Values from experiment

| formula | elastic constant C11 [GPa], lab-measured |
|---|---|
| TiB2 | 690 |
| Cu (Fm-3m, fcc) | 176 |
| MgO | 296.8 |
| Pt | 346 |
| Ni (cubic, 298 K) | 248.1 |
| Dy (300 K) | 74.3 |
| KH2PO4 (at 273 or 293 K) | 71 |
| PbTiO3 | 237 |
| SrCl2 (Fm-3m) | 70.2 |
| Cu (298 K) | 168.7 |
| (ZrO2)0.8792(Y2O3)0.1208 (cubic, 673 K) | 385.1 |
| SiC (4H, 298 K) | 507 |
| Cu (adiabatic, 293 K) | 171 |
| FeS2 (Pa-3, pyrite) | 362 |
| ZnTe (F-43m, zinc blende) | 72.2 |
| LiTaO3 (constant electric field, 298 K) | 228 |
| Ag | 131.49 |
| CdS (hexagonal, constant electric field) | 85.65 |
| SnTe (cubic, 298 K) | 112.5 |
| KBr (Fm-3m, NaCl structure, adiabatic, 298 K) | 34.2 |
| ZnSe (298 K) | 82.6 |
| Al (cubic, adiabatic, 298 K) | 107 |
| U (alpha, 293 K) | 214.86 |
| CdSe (hexagonal, 298 K) | 74.6 |
| CsCl (Pm-3m, CsCl type, 298 K) | 37 |
| AlN (P63mc, wurtzite) | 390 |
| KCl (300 K) | 40.3 |
| Au0.5Cu0.5 (Fm-3m, A1, adiabatic, 298 K) | 188.3 |
| Cu0.773Zn0.227 (300 K) | 144.7 |
| Al5.1Li3Cu (icosahedral quasicrystal, 298 K) | 102.5 |
| CuGe2P3 (F-43m, E1, F-43m, 291 K) | 136.6 |
| InP (cubic, 298 K) | 102 |